Experimental results

- Eu3O4Br: density (experimental) 6.799 g/cm³
- Al2O3 (C2/m, θ, monoclinic): density (experimental) 3.56 g/cm³
- UO2F2 (rhombohedral): density (experimental) 6.37 g/cm³
- Tl2Ga2SnSe6 (tetragonal, X-ray density): density (experimental) 5.99 g/cm³
- HNO3(H2O)3 (P212121, 194 K): density (experimental) 1.583 g/cm³
- Os (hexagonal, 293 K): density (experimental) 22.48 g/cm³
- WO3: density (experimental) 7.2 g/cm³
- Y3Al5O12 (Ce-doped): density (experimental) 4.56 g/cm³
- Na8(AlO2)8(SiO2)40(H2O)24 (mordenite, hydrated zeolite): density (experimental) 2.13 g/cm³
- Cr(OH)SO4(H2O) (Cc): density (experimental) 2.8 g/cm³
- BaSO4 (powder, precipitated filler, >97% pure): density (experimental) 4.35 g/cm³
- Al2O3 (ceramic, sintered): density (experimental) 3.9 g/cm³
- LuB12 (cubic, theoretical density from lattice): density (experimental) 4.87 g/cm³
- CaSiO3 (wollastonite 2M, X-ray density): density (experimental) 2.9 g/cm³
- CrB (orthorhombic): density (experimental) 6.11 g/cm³
- (NH4)2PdCl6 (Fm-3m, I1_1 cubic): density (experimental) 2.418 g/cm³
- Rb: density (experimental) 1.516 g/cm³
- Pu2C3 (I-43d, Pu2C3 type): density (experimental) 12.7 g/cm³
- Al2O3 (R-3c, ceramic, α, 99.9% alumina ceramic): density (experimental) 3.96 g/cm³
- CrN (Fm-3m, B1-NaCl): density (experimental) 6.12 g/cm³
- ThSiS (powder, tetragonal, calculated from X-ray cell): density (experimental) 7.42 g/cm³
- CuCl2(H2O)2 (eriochalcite): density (experimental) 2.51 g/cm³
- NaCN (orthorhombic): density (experimental) 1.66 g/cm³
- Mn9Zn6Sb2Si4O28 (P-1, yeatmanite, X-ray density): density (experimental) 5.04 g/cm³